Values from experiment

Q: What density has been measured for FeSO4(H2O) (szomolnokite)?
A: 3.19 g/cm³.